[lab-measured] Si (highest experimental value, Hall, 77 K): electron mobility = 19000 cm²/(V s)
[lab-measured] GaSb (n-type, doped with Se or Te, 300 K): electron mobility = 4000 cm²/(V s)
[lab-measured] KBr (50 K): electron mobility = 750 cm²/(V s)
[lab-measured] Zn57Mg34Y9 (quasicrystal, low-temperature limit, single-band analysis, Hall): electron mobility = 19.6 cm²/(V s)
[lab-measured] HgS (P3221, α, along c): electron mobility = 45 cm²/(V s)
[lab-measured] InP (semi-insulating, Fe doped, Czochralski wafer): electron mobility = 4000 cm²/(V s)
[lab-measured] InAs (largest measured, nearly pure, 300 K): electron mobility = 33000 cm²/(V s)
[lab-measured] Hg0.775Cd0.225Te (film, 3.7e+14 carriers per cm³, n-type, Hg-annealed epilayer, Hall, 77 K): electron mobility = 111000 cm²/(V s)
[lab-measured] V2O5 (along c, Hall, 328 K): electron mobility = 0.035 cm²/(V s)
[lab-measured] Bi2Te3 (film, (015)-oriented film, in-plane, approximate value, 298 K): electron mobility = 20 cm²/(V s)
[lab-measured] GaAs (7e+14 carriers per cm³, n-type, vapour phase grown, 300 K): electron mobility = 8600 cm²/(V s)
[lab-measured] ZnO (film, 4e+15 carriers per cm³, Sb-doped, 2 at.% Sb target, 2e-2 mbar O2, Hall, 298 K): electron mobility = 38.58 cm²/(V s)